Q: What heat capacity has been measured for PbO2 (β, tetragonal)?
A: 14.87 cal/(mol K).

Q: What heat capacity has been measured for C (diamond, 298 K)?
A: 1.462 cal/(mol K).

Q: What heat capacity has been measured for Ti (P63/mmc, α, 298 K)?
A: 5.99 cal/(mol K).

Task: give the experimental result for PbCl2 (298 K).
Answer: heat capacity 18.35 cal/(mol K)

Task: give the experimental result for Ni (about 99.4% Ni, 300 K).
Answer: heat capacity 6.26 cal/(mol K)

Task: give the experimental result for MnS2 (Pa-3, hauerite (pyrite type), 300 K).
Answer: heat capacity 16.77 cal/(mol K)

Task: give the experimental result for Pb (average over range, 273 to 303 K).
Answer: heat capacity 6.3 cal/(mol K)

Q: What heat capacity has been measured for Pr2O3 (hexagonal, 298 K)?
A: 28.06 cal/(mol K).

Q: What heat capacity has been measured for FeSO4(H2O)7 (298.15 K)?
A: 94.28 cal/(mol K).

Task: give the experimental result for C (Fd-3m, diamond).
Answer: heat capacity 1.476 cal/(mol K)

Q: What heat capacity has been measured for Pb (298 K)?
A: 6.32 cal/(mol K).

Q: What heat capacity has been measured for MnO (298 K)?
A: 10.3 cal/(mol K).

Q: What heat capacity has been measured for MnSO4(H2O)5 (mean over the range, 290 to 319 K)?
A: 77.9 cal/(mol K).

Q: What heat capacity has been measured for Ce2(SO4)3(H2O)5 (273 to 319 K)?
A: 131.6 cal/(mol K).

Q: What heat capacity has been measured for Na (298.15 K)?
A: 6.73 cal/(mol K).

Task: give the experimental result for K (298 K).
Answer: heat capacity 7.1 cal/(mol K)

Q: What heat capacity has been measured for K2CO3?
A: 28.5 cal/(mol K).

Q: What heat capacity has been measured for Cu (298 K)?
A: 5.836 cal/(mol K).

Task: give the experimental result for V2O4 (298 K).
Answer: heat capacity 28.3 cal/(mol K)

Q: What heat capacity has been measured for LaCl3 (300.11 K)?
A: 23.48 cal/(mol K).

Q: What heat capacity has been measured for (NH4)2HPO4 (298 K)?
A: 45 cal/(mol K).

Q: What heat capacity has been measured for Mg3Si2O5(OH)4 (serpentine, 298 K)?
A: 65.465 cal/(mol K).

Task: give the experimental result for BaCl2(H2O)2 (298 K).
Answer: heat capacity 37.1 cal/(mol K)

Q: What heat capacity has been measured for UOCl2 (298 K)?
A: 22.7 cal/(mol K).